Values from experiment

When CdS (298.15 K) is measured, the heat capacity is 48.68 J/(mol K).